Reported measurements

LuS (cubic) was studied experimentally, and its unit cell equals a = 5.35 Å.